Laboratory data

Task: give the experimental result for FeO (Fm-3m, wüstite, NaCl type, iron-deficient Fe1-xO).
Answer: Néel temperature 198 K

Task: give the experimental result for Fe3F8(H2O)2 (Fe3+ sublattice orders; Fe2+ sublattice orders only below 35 K).
Answer: Néel temperature 157 K

Task: give the experimental result for ErMnO3 (hexagonal, approximate, Mn3+ order).
Answer: Néel temperature 80 K

Q: What Néel temperature has been measured for CeIn3 (cubic)?
A: 10.2 K.